Laboratory data

Experiments find that Ba2DyCu3O7 has a superconducting temperature of 90 K. Experiments find that AuAl2 (fixed-point device reference value) has a superconducting temperature of 0.145 K. Experiments find that C0.026N0.974Nb (highest measured value) has a superconducting temperature of 17.3 K. Experiments find that Bi2Sr2CaCu2O8 (Bi2212, underdoped, onset, oxygen content 8+delta) has a superconducting temperature of 70 K. Experiment gives RuSr2GdCu2O8 (zero resistance and diamagnetic onset) a superconducting temperature of 39 K. Experiments find that Rb2KC60 has a superconducting temperature of 25 K. Experiments find that Pd2As (α) has a superconducting temperature of 0.6 K. Experiments find that LaRhSi3 (I4mm, BaNiSn3 type) has a superconducting temperature of 2.7 K. Experiment gives Mo6PrSe8 (hR15 (Mo6PbS8 type)) a superconducting temperature of 9.2 K. Experiment gives NbGe0.159 (Pm-3n, β-W) a superconducting temperature of 4.9 K. Experiments find that Li2Pt3B has a superconducting temperature of 2.17 K. Experiments find that Sr0.89Nd0.11CuO2 (film, infinite-layer, onset of resistivity drop) has a superconducting temperature of 28 K. Experiment gives YBa2Cu3O7 (film, PLD film on oriented (001) LaAlO3, transition width 0.8 K) a superconducting temperature of 92 K. Experiment gives Rb3C60 (cubic) a superconducting temperature of 28 K. Experiments find that Li3Ca2C6 (β, graphite intercalation compound, onset of diamagnetic transition) has a superconducting temperature of 11.15 K. Experiments find that GdO0.83F0.17FeAs (1111) has a superconducting temperature of 36 K.